NaBa4Ge3S10Cl is known to have a band gap of about 3.49 eV.

The valence and conduction bands of CsCuS6 are separated by approximately 2.2 eV.